compound	activation energy of diffusion (measured) [kJ/mol]
CeO2 (Fm-3m, fluorite, oxygen pressure 2.0e3 Pa, for O)	73
Al2O3 (polycrystal, for Th, 1473 to 1673 K)	267
Al (for Au, 696 to 882 K)	113
Al2O3 (ceramic, for H, 1473 to 1723 K)	132
Nb (Im-3m, bcc, for O)	110
V (low hydrogen concentration, for D)	7
Fe0.809Cr0.191 (polycrystal, for S, 1123 to 1473 K)	184